{"formula": "Ta2C (for C, 2373 to 2923 K)", "source": "experimental", "diffusion prefactor D0 [cm²/s]": 1000}
{"formula": "Au0.8Ni0.2 (for Au, 1068 to 1223 K)", "source": "experimental", "diffusion prefactor D0 [cm²/s]": 0.05}
{"formula": "Ni (fcc, self-diffusion, for Ni)", "source": "experimental", "diffusion prefactor D0 [cm²/s]": 1.9}
{"formula": "InAs (for S)", "source": "experimental", "diffusion prefactor D0 [cm²/s]": 7}
{"formula": "Ni (chemical diffusion, dilute solute, for C, 873 to 1673 K)", "source": "experimental", "diffusion prefactor D0 [cm²/s]": 0.12}
{"formula": "CoCr2O4 (for Co, 1273 to 1673 K)", "source": "experimental", "diffusion prefactor D0 [cm²/s]": 80}
{"formula": "Al (for Au, 696 to 882 K)", "source": "experimental", "diffusion prefactor D0 [cm²/s]": 0.077}
{"formula": "Ag (polycrystal, for Ti, 1051 to 1220 K)", "source": "experimental", "diffusion prefactor D0 [cm²/s]": 1.33}
{"formula": "Ca (for Ni, 823 to 1073 K)", "source": "experimental", "diffusion prefactor D0 [cm²/s]": 1e-05}
{"formula": "Al0.18Fe0.82 (polycrystal, α, paramagnetic state, for Fe, 973 to 1450 K)", "source": "experimental", "diffusion prefactor D0 [cm²/s]": 0.01}
{"formula": "UO2 (in hydrogen, for U, 1723 to 1973 K)", "source": "experimental", "diffusion prefactor D0 [cm²/s]": 4e-07}
{"formula": "Si (for Li, 1073 to 1623 K)", "source": "experimental", "diffusion prefactor D0 [cm²/s]": 0.0025}
{"formula": "Ag0.874In0.126 (for Ag, 773 to 1173 K)", "source": "experimental", "diffusion prefactor D0 [cm²/s]": 0.12}
{"formula": "Sn (for Au, along a)", "source": "experimental", "diffusion prefactor D0 [cm²/s]": 0.16}
{"formula": "Ag (infinite dilution, for Sb)", "source": "experimental", "diffusion prefactor D0 [cm²/s]": 0.17}
{"formula": "Cu0.747Zn0.253 (interdiffusion, for Zn, 1043 to 1193 K)", "source": "experimental", "diffusion prefactor D0 [cm²/s]": 0.032}
{"formula": "Fe (Fm-3m, γ (A1), representative literature value, for Fe)", "source": "experimental", "diffusion prefactor D0 [cm²/s]": 0.2}
{"formula": "La (γ (bcc), for La)", "source": "experimental", "diffusion prefactor D0 [cm²/s]": 0.11}
{"formula": "U0.05Zr0.95 (γ, interdiffusion, for Zr, 1223 to 1348 K)", "source": "experimental", "diffusion prefactor D0 [cm²/s]": 0.087}
{"formula": "CuZn (β, ordered, 45.65-48.1 at.% Zn, curved Arrhenius plot, linear approximation, for Zn, 537 to 653 K)", "source": "experimental", "diffusion prefactor D0 [cm²/s]": 163}
{"formula": "V (Im-3m, bcc, for V, 997 to 1915 K)", "source": "experimental", "diffusion prefactor D0 [cm²/s]": 0.288}
{"formula": "W (for W)", "source": "experimental", "diffusion prefactor D0 [cm²/s]": 0.7}
{"formula": "Fe2O3 (R-3c, polycrystal, hematite, 3He, natural, for He)", "source": "experimental", "diffusion prefactor D0 [cm²/s]": 9e-05}
{"formula": "Tl (hcp, for Ag, along c, 388 to 493 K)", "source": "experimental", "diffusion prefactor D0 [cm²/s]": 0.027}